Values from experiment

NiAl (Pm-3m, B2 (CsCl type), along [110]) by measurement -> Young's modulus 185 GPa
Al2O3 (powder, reinforcement particulate) by measurement -> Young's modulus 420 GPa
Al2O3 (R-3c, corundum) by measurement -> Young's modulus 431 GPa
Ag (polycrystal, annealed, 99.95% pure, 298 K) by measurement -> Young's modulus 82 GPa
SiO2 (amorphous, fused silica fibre) by measurement -> Young's modulus 69 GPa
ZrBe13 (Fm-3c, D2_3) by measurement -> Young's modulus 289 GPa
V (Im-3m, bcc, 373 K) by measurement -> Young's modulus 127 GPa
SiO2 (beta quartz) by measurement -> Young's modulus 99.1 GPa